Values from experiment

formula	density (experimental) [g/cm³]
Nd(IO3)3(H2O) (P21)	4.8
CdIn2S4 (Fd-3m, spinel)	4.934
BaSO4 (Pnma, baryte, natural, about 2% Sr)	4.4644
MnPb2F6 (P42/nbc, powder, tetragonal)	7.19